- Pb(Mg0.2467Nb0.4933Ti0.26)O3: ferroelectric Curie temperature (experimental) 122 °C
- ((K0.5Na0.5)0.95Li0.05Sb0.05Nb0.95O3)0.995(SmAlO3)0.005 (ceramic, tetragonal perovskite): ferroelectric Curie temperature (experimental) 327 °C